{"formula": "C (graphite, anisotropic component, strain perpendicular to c, in the basal plane, 1000 K)", "source": "experimental", "Grüneisen parameter": 1.1}
{"formula": "CaWO4 (tetragonal, Hill average of measured adiabatic single-crystal elastic constants, 293 K)", "source": "experimental", "Grüneisen parameter": 1.2}